- Ga (heat of atomization): cohesive energy (measured) 277 kJ/mol
- Zn (atomisation enthalpy at 298.15 K, 298.15 K): cohesive energy (measured) 131 kJ/mol
- Na2SO4 (enthalpy of atomisation at 298 K, 298 K): cohesive energy (measured) 2877.2 kJ/mol
- Ca (enthalpy of atomisation at 298 K, 298 K): cohesive energy (measured) 177.8 kJ/mol
- Y (heat of sublimation at 25 C, 298 K): cohesive energy (measured) 424.7 kJ/mol
- Al (heat of atomization at 298 K, 298 K): cohesive energy (measured) 324 kJ/mol
- KMnO4 (enthalpy of atomisation at 298 K, 298 K): cohesive energy (measured) 2203.8 kJ/mol
- Se (atomisation enthalpy at 25 C, 298 K): cohesive energy (measured) 227.1 kJ/mol
- Li (standard enthalpy of atomisation, not 0 K energy): cohesive energy (measured) 161.5 kJ/mol
- B (enthalpy of atomization at 298 K, 298 K): cohesive energy (measured) 590 kJ/mol
- Be (standard enthalpy of atomization, 298 K): cohesive energy (measured) 324 kJ/mol
- YAs: cohesive energy (measured) 1043 kJ/mol
- Re (standard enthalpy of atomization): cohesive energy (measured) 770 kJ/mol
- Th (enthalpy of atomisation at 298 K, 298 K): cohesive energy (measured) 572 kJ/mol
- Al (standard enthalpy of atomization, 298 K): cohesive energy (measured) 326.4 kJ/mol
- Si (enthalpy of atomization at 298 K, 298 K): cohesive energy (measured) 452 kJ/mol